{"formula": "Al5Nb44Ti15V5Zr31 (bcc)", "source": "experimental", "Vickers hardness [kgf/mm²]": 350}
{"formula": "Cr3C2 (microhardness, 50 g load)", "source": "experimental", "Vickers hardness [kgf/mm²]": 1300}
{"formula": "AlN (ceramic, bulk sintered reference)", "source": "experimental", "Vickers hardness [kgf/mm²]": 1180}
{"formula": "TaSi2 (hexagonal, microhardness, 50 g load)", "source": "experimental", "Vickers hardness [kgf/mm²]": 1560}
{"formula": "Mo", "source": "experimental", "Vickers hardness [kgf/mm²]": 210}
{"formula": "FeAsS (arsenopyrite, natural mineral, mean of reported values)", "source": "experimental", "Vickers hardness [kgf/mm²]": 1010}
{"formula": "Co30.67Cr30.67Ni30.67Al8 (fcc)", "source": "experimental", "Vickers hardness [kgf/mm²]": 183.4}
{"formula": "Rh (film, electrodeposited from sulfate bath at 70 C, 150 g load)", "source": "experimental", "Vickers hardness [kgf/mm²]": 1039}
{"formula": "CrN (HV 0.05, 50 gf load)", "source": "experimental", "Vickers hardness [kgf/mm²]": 1100}
{"formula": "MgAl2O4 (Fd-3m, spinel)", "source": "experimental", "Vickers hardness [kgf/mm²]": 1540}
{"formula": "Ni3Al (HV0.01 load)", "source": "experimental", "Vickers hardness [kgf/mm²]": 325}
{"formula": "Ti (polycrystal, commercially pure, as made by laser powder bed fusion)", "source": "experimental", "Vickers hardness [kgf/mm²]": 261}